Experimental results

Experiment gives MnO (Fm-3m, manganosite) a melting point of 1850 °C. Experiment gives K3TbF6 (β) a melting point of 885 °C. Experiment gives Bi2Sr2CaCu2O8 (Bi(2212), incongruent (peritectic), in air) a melting point of 880 °C. Experiment gives NdBr3 (orthorhombic) a melting point of 682 °C. Experiment gives NdB6 (Pm-3m, CaB6 type) a melting point of 2610 °C. Experiment gives Sr2ZrO4 a melting point of 2325 °C. Experiments find that CsCaF3 has a melting point of 1079 °C. Experiments find that Ru (P63/mmc, close-packed hexagonal) has a melting point of 2310 °C. Experiments find that AgCl has a melting point of 457.7 °C. Experiment gives Mo (Im-3m, bcc) a melting point of 2615 °C. Experiments find that Sr (β) has a melting point of 777 °C. Experiment gives KF(H2O)4 (congruent, hydrate, approximate value) a melting point of 18.5 °C. Experiment gives GaTe (congruent) a melting point of 848 °C. Experiment gives Nb3Sn (Pm-3n, Cr3Si type, incongruent, peritectic) a melting point of 2130 °C. Experiment gives HfO2 (rounded to nearest 100 °C) a melting point of 2800 °C. Experiments find that AsF3 has a melting point of -8.5 °C.